Measurements on GaN (film, 2.5 um thick MOCVD film on sapphire, 298 K) yield a thermal conductivity of 128 W/(m K).